Measured properties

Experiments find that Pb9As4S15 (R3m, at 580 nm, gratonite, R1, polished section) has a reflectance of 34 %.
Experiment gives NiAsS (P213, at 540 nm, gersdorffite) a reflectance of 45 %.
Experiments find that Cu (at 500 nm) has a reflectance of 62 %.
Experiments find that Ca4Al2Fe2O10 (at 589 nm, brownmillerite, maximum over orientations) has a reflectance of 12.3 %.